Values from experiment

composition, source, density [g/cm³]
Cs2B6O10 (orthorhombic), experimental, 3.4
"Ca2Fe2Sb2O3(AsO3)4 (I41/amd, stenhuggarite)", experimental, 4.6
"Ba5Pb2Sn3S13 (orthorhombic, calculated from X-ray cell)", experimental, 4.9
Bi2Se3 (rhombohedral), experimental, 7.7